Laboratory data

composition & method & unit cell \\
\hline
KB5O8 (β) & experiment & c = 14.745 Å \\
Rb22W32O107 (I-4) & experiment & a = 15.966 Å, c = 10.099 Å \\
Sm3CrS6 (orthorhombic) & experiment & a = 13.37 Å, b = 16.66 Å, c = 4.1 Å \\
ZrPt3 (P63/mmc, D0_24) & experiment & a = 5.624 Å, c = 9.213 Å \\
AgSnSe2 (cubic) & experiment & a = 5.628 Å \\
KMg3AlSi3O10(OH)2 (P3112, phlogopite 3T) & experiment & c = 30.06 Å \\
Cl (α, orthorhombic, 113 K) & experiment & a = 6.24 Å, b = 4.48 Å, c = 8.26 Å \\
Ga4Pu (Al4U type) & experiment & a = 4.38 Å, b = 6.29 Å, c = 13.676 Å \\